Laboratory data

| compound | defect level below the conduction band [meV], experimental |
|---|---|
| Al0.95Ga0.05As (shallow donor, indirect-gap alloy, for Te) | 62 |